composition & method & core-level binding energy [eV] \\
\hline
TaC (film, 4f5/2, for Ta) & experiment & 25.4 \\
TiN (film, N 1s, sputtered film on M2 steel, C 1s at 284.8 eV, for N) & experiment & 396.7 \\
Si3N4 (powder, Si 2p, for Si) & experiment & 102.1 \\
K2PtCl6 (3p, charging-corrected, relative to vacuum, for K) & experiment & 22.1 \\
Cd (3p3/2, for Cd) & experiment & 617 \\
MnN (2p3/2, for Mn) & experiment & 641.3 \\
TiAl (Al 2p or 2p3/2 (not specified), metallic component, oxidised in air at 573-673 K, for Al) & experiment & 72.3 \\
AlF3 (powder, β, Al 2s, referenced to Au 4f7/2 at 84 eV, for Al) & experiment & 122.7 \\
Fe2O3 (O 1s, oxide O2-, for O) & experiment & 529.1 \\
CoO (2p3/2, for Co) & experiment & 780 \\
Al2O3 (O 1s, for O) & experiment & 531.8 \\
Zn (3d3/2, relative to Fermi level, for Zn) & experiment & 10.2 \\
KI (3p, relative to vacuum, charging corrected, for K) & experiment & 21.7 \\
Pd (4p1/2, for Pd) & experiment & 55.7 \\
FeF3 (Fe 2p3/2, for Fe) & experiment & 713.9 \\
Pb (5p3/2, for Pb) & experiment & 85 \\
AlF1.9(OH)1.1(H2O) (powder, 1s, main component, charge reference C 1s 285 eV, for O) & experiment & 533 \\
Si (1s, from valence band top, for Si) & experiment & 1839 \\
MnBi2Te4 (4f5/2, for Bi) & experiment & 163.02 \\
WSe2 (monolayer, 4f7/2, on sapphire, for W) & experiment & 32.8 \\
LiF (F 1s, for F) & experiment & 685.9 \\
Li2O (Li 1s, for Li) & experiment & 56 \\
Tl2CaBa2Cu2O8 (ceramic, 4f7/2, C1s at 285.0 eV, sample about 80% this phase, for Tl) & experiment & 117.8 \\
Tb (4d3/2, for Tb) & experiment & 152 \\